- In2O3 (1.4e+21 carriers per cm³, bixbyite, degenerate n-type transparent conductor, highly doped): electron mobility (experimental) 103 cm²/(V s)
- Si (300 K): electron mobility (experimental) 1450 cm²/(V s)
- In2O3 (film, 2.3e+20 carriers per cm³, doped with 1 wt% SnO2, degenerate n-type, 340 nm film): electron mobility (experimental) 55 cm²/(V s)
- Al0.04In0.96N (film, 2e+20 carriers per cm³, RF reactive magnetron sputtered near 300 °C): electron mobility (experimental) 35 cm²/(V s)
- Ge0.07GaN (P63mc, film, 3.2e+15 carriers per cm³, wurtzite, n-type, polycrystalline, sputtered at 90 W, nominal composition, Hall): electron mobility (experimental) 25 cm²/(V s)
- ZnSe (lightly doped, 300 K): electron mobility (experimental) 530 cm²/(V s)
- Al0.25Ga0.75N (amorphous, film, 4.6e+10 carriers per cm³, undoped, pulsed laser deposited, Hall): electron mobility (experimental) 63 cm²/(V s)
- Ga0.47In0.53As (film, 2.6e+15 carriers per cm³, n-type, VPE-grown, 77 K): electron mobility (experimental) 33600 cm²/(V s)
- ZnO (P63mc, wurtzite, approximate value, Hall, 298 K): electron mobility (experimental) 200 cm²/(V s)
- In2O3 (film, 3.7e+20 carriers per cm³, Ge-doped, 6 at.%, Hall): electron mobility (experimental) 34 cm²/(V s)
- ZnO (film, 6.1e+18 carriers per cm³, n-type, c-axis-oriented epitaxial film on sapphire, in the basal plane, Hall, 300 K): electron mobility (experimental) 14 cm²/(V s)
- InP (n-type, Si-implanted layer, 1.8e17 cm-3 Si, annealed, Fe-doped substrate, lowest-Fe ingot, Hall, 300 K): electron mobility (experimental) 2900 cm²/(V s)
- PbS: electron mobility (experimental) 610 cm²/(V s)
- InP (2.9e+16 carriers per cm³, n-type, 293 K): electron mobility (experimental) 3260 cm²/(V s)
- ZnO (hydrothermal, approximate, Hall, 580 K): electron mobility (experimental) 40 cm²/(V s)
- In2O3 (film, 8e+20 carriers per cm³, doped with 4 mol% SnO2, electron-beam evaporated, approximate value): electron mobility (experimental) 30 cm²/(V s)
- In0.7Ga0.3As: electron mobility (experimental) 12000 cm²/(V s)
- ZnO (film, 1e+21 carriers per cm³, n-type, Al-doped 4.6 at.%, ALD at 250 C): electron mobility (experimental) 6 cm²/(V s)
- ZnO (film, 7.5e+20 carriers per cm³, undoped, glow-discharge evaporated): electron mobility (experimental) 9.8 cm²/(V s)
- SiC (F-43m, film, 2.4e+17 carriers per cm³, 3C, N-doped, Hall): electron mobility (experimental) 322 cm²/(V s)
- GaN (film, 1.1e+16 carriers per cm³, unintentionally doped, MOCVD on sapphire, approximate value, Hall, 298 K): electron mobility (experimental) 1000 cm²/(V s)
- In2S3 (n-type): electron mobility (experimental) 18 cm²/(V s)
- Ga2O3 (8.9e+17 carriers per cm³, β, optical mobility from plasma broadening, taking m*=0.28; n-type, unintentionally doped, along b): electron mobility (experimental) 37 cm²/(V s)
- Cd3As2 (3e+18 carriers per cm³, tetragonal, n-type): electron mobility (experimental) 10000 cm²/(V s)
- KBr (approximate value, 100 K): electron mobility (experimental) 100 cm²/(V s)
- CdTe (highest value obtained, drift, 300 K): electron mobility (experimental) 1050 cm²/(V s)
- Si (diamond structure, 293 K): electron mobility (experimental) 1400 cm²/(V s)
- Si (1.3e+16 carriers per cm³, n-type, P-doped, Hall, 298 K): electron mobility (experimental) 1260 cm²/(V s)
- Bi2Se3 (rhombohedral, 300 K): electron mobility (experimental) 600 cm²/(V s)
- GaN (film, 4e+16 carriers per cm³, n-type, 74 um HVPE film on ZnO-treated sapphire, Hall, 120 K): electron mobility (experimental) 2250 cm²/(V s)
- InSb (n-type, 1e14 to 1e15 carriers per cm3, 80 K): electron mobility (experimental) 400000 cm²/(V s)
- InAs (0.0035 ohm cm, 300 K): electron mobility (experimental) 25000 cm²/(V s)